According to lab measurements, TbFeO3 (orthorhombic, Pbnm setting) has a unit cell of a = 5.326 Å, b = 5.602 Å, c = 7.635 Å.

In the laboratory, Ta2C (hexagonal close-packed Ta lattice) shows a unit cell of a = 3.091 Å, c = 4.93 Å.

In the laboratory, Ca10(SiO4)3(SO4)3F2 (fluorellestadite, 293 K) shows a unit cell of a = 9.447 Å, c = 6.931 Å.

According to lab measurements, CsGdSiS4 (orthorhombic) has a unit cell of a = 6.375 Å, b = 6.698 Å, c = 17.709 Å.

In the laboratory, Na2Ta4O11 (R-3c, natrotantite) shows a unit cell of a = 6.209 Å, c = 36.609 Å.

According to lab measurements, Br (orthorhombic, 123 K) has a unit cell of a = 6.67 Å, b = 8.72 Å, c = 4.48 Å.

In the laboratory, ZnGeP2 (I-42d, chalcopyrite, 298 K) shows a unit cell of a = 5.465 Å, c = 10.771 Å.

In the laboratory, Cu2P2O7 (α) shows a unit cell of a = 6.876 Å, b = 8.113 Å, c = 9.162 Å.

According to lab measurements, CuEu2S3 has a unit cell of a = 10.35 Å, b = 12.86 Å, c = 3.95 Å.

According to lab measurements, Na2Sr2Al2PO4F9 (bøggildite) has a unit cell of a = 5.24 Å, b = 10.48 Å.

In the laboratory, B4C (hexagonal) shows a unit cell of a = 5.6 Å, c = 12.12 Å.

In the laboratory, GdMnO3 (orthorhombic) shows a unit cell of a = 5.31 Å.